formula & method & density [g/cm³] \\
\hline
AcPO4(H2O)0.5 (hexagonal) & experiment & 5.5 \\
Ca16(Al16Si32O88(OH)16)(OH)16(H2O)26 (I4/mcm, roggianite, calculated from X-ray cell) & experiment & 2.4 \\
PbCO3 (specific gravity relative to water) & experiment & 6.4 \\
Na0.5Nd0.5TiO3 (perovskite, theoretical (X-ray) density) & experiment & 5.3 \\
KMnCrF6 (tetragonal) & experiment & 3.4 \\
Pu5Si3 (tetragonal) & experiment & 12 \\
Ti (specific gravity, crystalline titanium) & experiment & 4.5 \\
Te(OH)6 & experiment & 3.2 \\